Reported measurements

Measurements on NaY9(SiO4)6O2 (P63/m, apatite) yield a unit cell of a = 9.33 Å. By experiment, one obtains for Cd10(AsO4)6Cl2 (apatite) a unit cell of a = 10.03 Å. By experiment, one obtains for Na2ZrSi2O7 (parakeldyshite) a unit cell of a = 9.31 Å, b = 5.42 Å, c = 6.66 Å. By experiment, one obtains for CsCa(NH2)3 (distorted perovskite) a unit cell of a = 6.516 Å, b = 7.078 Å, c = 12.069 Å. Measurements on Bi2Sr2CuO6 (film, 2201) yield a unit cell of c = 24.3 Å. Measurements on NaNiF3 (orthorhombic) yield a unit cell of a = 5.36 Å, b = 5.53 Å, c = 7.71 Å. By experiment, one obtains for PuSe (Fm-3m, NaCl type, 298 K) a unit cell of a = 5.793 Å. Measurements on Mn (Im-3m, δ, bcc, high-temperature phase, stable 1406-1517 K) yield a unit cell of a = 3.081 Å. By experiment, one obtains for NaSr(PO4)(H2O)9 (P213, nastrophite) a unit cell of a = 10.559 Å. By experiment, one obtains for CeRe4B4 (tetragonal, approximate) a unit cell of a = 7.4 Å, c = 10.6 Å. Measurements on Cs2Re2Cl8(H2O) yield a unit cell of a = 9.323 Å, b = 13.377 Å, c = 11.979 Å. Measurements on N2O4 (monoclinic) yield a unit cell of a = 5.93 Å, b = 4.77 Å, c = 6.56 Å. By experiment, one obtains for Ti (P63/mmc, hcp, 298 K) a unit cell of a = 2.951 Å, c = 4.685 Å. By experiment, one obtains for Pb0.15Nb3S4 (hexagonal) a unit cell of a = 9.626 Å, c = 3.39 Å. Measurements on K3Mn2F7 (I4/mmm, powder, Sr3Ti2O7 type) yield a unit cell of a = 4.19 Å. Measurements on Gd0.5Er0.5PO4 (I41/amd, zircon type) yield a unit cell of a = 6.88 Å, c = 6.017 Å.